Experimental results

compound, source, Young's modulus [GPa]
"KCr(SO4)2(H2O)12 (alum, cubic, along [110])", experimental, 17
"Cr (quasi-isotropic, 298 K)", experimental, 278